KAl3Si3O10(OH)2 (muscovite) | experimental | Poisson's ratio 0.28
Si (quasi-isotropic, 298 K) | experimental | Poisson's ratio 0.22
HfB2 (P6/mmm, AlB2 type) | experimental | Poisson's ratio 0.12
Sc (polycrystal, 298 K) | experimental | Poisson's ratio 0.27
Al (refined aluminium) | experimental | Poisson's ratio 0.35
Ni (isotropic-solid value) | experimental | Poisson's ratio 0.28
Cd | experimental | Poisson's ratio 0.3
Mn (α, complex cubic) | experimental | Poisson's ratio 0.24
AlAs | experimental | Poisson's ratio 0.27
MgAl2O4 (spinel, isotropic mean value for mineral) | experimental | Poisson's ratio 0.26
Ca5(PO4)3OH (hydroxyapatite, mineral) | experimental | Poisson's ratio 0.27
Al6Si2O13 (mullite) | experimental | Poisson's ratio 0.27
Nb2O5 (film, dual ion beam sputtered) | experimental | Poisson's ratio 0.22
RbF (Fm-3m, rock salt, from stiffness constants, along [100]) | experimental | Poisson's ratio 0.18
CoO (Fm-3m, rock salt, Hill average from single-crystal constants, 295 K) | experimental | Poisson's ratio 0.33
Y2O3 | experimental | Poisson's ratio 0.3